formula	saturation magnetisation (lab-measured) [T]
(MnO)27(MgO)30(Fe2O3)43 (nominal oxide composition, 300 K)	0.138
Mg0.270Mn0.870Fe1.833O4 (ceramic, 13% porosity, 77 K)	0.48